Experimental results

In the laboratory, Ag (heat of atomization at 298 K, 298 K) shows a cohesive energy of 286 kJ/mol.
According to lab measurements, Be (atomisation enthalpy at 298 K, 298 K) has a cohesive energy of 321 kJ/mol.
In the laboratory, Na (energy of vaporisation to atoms, 0 K) shows a cohesive energy of 109 kJ/mol.
In the laboratory, Co shows a cohesive energy of 423.6 kJ/mol.
In the laboratory, Ac (fcc) shows a cohesive energy of 410 kJ/mol.
In the laboratory, C (P63/mmc, graphite, sublimation enthalpy to C atoms) shows a cohesive energy of 715 kJ/mol.
In the laboratory, Be (atomisation enthalpy at 25 C, 298 K) shows a cohesive energy of 324 kJ/mol.
According to lab measurements, AgCl (298 K) has a cohesive energy of 533.3 kJ/mol.